Measured properties

BN (cubic, liquid metal, with In, 1273 K) was studied experimentally, and its work of adhesion equals 0.3 J/m².
BN (cubic, liquid metal, with Au, 1373 K) was studied experimentally, and its work of adhesion equals 0.175 J/m².
Al2O3 (α, liquid metal, approximate value, with Si) was studied experimentally, and its work of adhesion equals 0.9 J/m².
As measured, C (graphite, liquid metal, with Pt, 2073 K) is found to have a work of adhesion of 1.83 J/m².
CoO (liquid metal, with Ni, 1773 K) was studied experimentally, and its work of adhesion equals 1.5 J/m².
Al2O3 (solid metal, in H2, with Fe, 1273 K) was studied experimentally, and its work of adhesion equals 0.81 J/m².
As measured, BN (hexagonal, liquid metal, nonreactive, with Cu, 1373 K) is found to have a work of adhesion of 0.225 J/m².
As measured, C (graphite, liquid metal, with Pb) is found to have a work of adhesion of 0.075 J/m².
TiO1.14 (liquid metal, with Cu, 1423 K) was studied experimentally, and its work of adhesion equals 1.46 J/m².
C (diamond, liquid metal, with Au, 1423 K) was studied experimentally, and its work of adhesion equals 0.15 J/m².
Al2O3 (R-3c, (0001) face, α, liquid metal, in Ar + H2, with Fe) was studied experimentally, and its work of adhesion equals 1.63 J/m².
As measured, BN (F-43m, polycrystal, cubic, liquid metal, high pressure high temperature contact, from solidified droplets, with Fe) is found to have a work of adhesion of 0.812 J/m².
C (Fd-3m, diamond, liquid metal, with Ag, 1273 K) was studied experimentally, and its work of adhesion equals 0.45 J/m².
Al2O3 (liquid metal with 2 at% Ti, TiO interlayer forms, with Cu0.98Ti0.02, 1423 K) was studied experimentally, and its work of adhesion equals 2.1 J/m².
As measured, CaO (liquid metal, with Ni) is found to have a work of adhesion of 0.697 J/m².
TiC (ceramic, liquid metal, reactive wetting, after 120 min in argon, with Al0.964Cu0.036, 1173 K) was studied experimentally, and its work of adhesion equals 1.472 J/m².